{"formula": "KAuF4 (relative to 197Pt/Pt source, for Au, 4.2 K)", "source": "measured", "isomer shift [mm/s]": -0.04}
{"formula": "Sr2FeMoO6 (polycrystal, tetragonal double perovskite, against metallic iron; second component, strongly disordered, annealed 960 C, for Fe, 10 K)", "source": "measured", "isomer shift [mm/s]": 0.59}
{"formula": "SnO2 (relative to α-Sn, for Sn)", "source": "measured", "isomer shift [mm/s]": -2.2}
{"formula": "Eu2PdSi3 (against SmF3 source, R2 site, for Eu, 2 K)", "source": "measured", "isomer shift [mm/s]": -10}
{"formula": "FeO (against metallic Fe, for Fe, 298 K)", "source": "measured", "isomer shift [mm/s]": 0.93}
{"formula": "SbTeI (relative to BaSnO3 source, for Sb, 4.2 K)", "source": "measured", "isomer shift [mm/s]": -14}
{"formula": "Fe2Mg0.1Al0.1Si4O10(OH)2 (pyrophyllite, against Fe metal; tetrahedral Fe3+, 8% of area, for Fe, 298 K)", "source": "measured", "isomer shift [mm/s]": 0.14}
{"formula": "Sm2Fe17N2.61 (powder, 18f site, against α-Fe at room temperature, for Fe, 85 K)", "source": "measured", "isomer shift [mm/s]": 0.128}